## NH4Cd2Cl5
Measured results
melting point: 366 °C

## Cs
Measured results
melting point: 30 °C